{"formula": "Bi0.871Sb0.129 (6.4e+14 carriers per cm³, cyclotron mass at Fermi level, L-point ellipsoid axis, along C1)", "source": "lab-measured", "electron mass [m_e]": 0.0028}
{"formula": "CuCl (from exciton reduced and total masses)", "source": "lab-measured", "electron mass [m_e]": 0.5}
{"formula": "BaSnO3 (film, 9e+19 carriers per cm³, La-doped, heteroepitaxial on SrTiO3)", "source": "lab-measured", "electron mass [m_e]": 0.35}
{"formula": "CdIn2Te4 (approximate)", "source": "lab-measured", "electron mass [m_e]": 0.15}
{"formula": "InP (cubic)", "source": "lab-measured", "electron mass [m_e]": 0.0793}
{"formula": "Ge (Fd-3m, diamond, transverse)", "source": "lab-measured", "electron mass [m_e]": 0.081}
{"formula": "GaN", "source": "lab-measured", "electron mass [m_e]": 0.218}
{"formula": "InSb (F-43m, zincblende)", "source": "lab-measured", "electron mass [m_e]": 0.0136}
{"formula": "AlAs (from low-temperature measurements, transverse)", "source": "lab-measured", "electron mass [m_e]": 0.19}
{"formula": "Si (Fd-3m, diamond, density-of-states, 4.2 K)", "source": "lab-measured", "electron mass [m_e]": 1.062}
{"formula": "GaSe (P63/mmc, hexagonal, in the basal plane)", "source": "lab-measured", "electron mass [m_e]": 0.5}
{"formula": "GaAs (band-edge mass, conduction band minimum, 1.5 to 4.2 K)", "source": "lab-measured", "electron mass [m_e]": 0.0665}
{"formula": "InAs (Γ conduction band minimum)", "source": "lab-measured", "electron mass [m_e]": 0.024}
{"formula": "Mg2Sn0.75Ge0.25 (polycrystal, density-of-states, Sb-doped n-type, 298 K)", "source": "lab-measured", "electron mass [m_e]": 3.5}
{"formula": "GaP (longitudinal, 298 K)", "source": "lab-measured", "electron mass [m_e]": 4.8}
{"formula": "InP", "source": "lab-measured", "electron mass [m_e]": 0.081}